{"formula": "H2O (ice, bulk dc conduction, above -60 C, for H, along c)", "source": "measured", "activation energy of ionic conduction [eV]": 0.34}
{"formula": "AgI (α (bcc), above 146 °C transition, for Ag)", "source": "measured", "activation energy of ionic conduction [eV]": 0.05}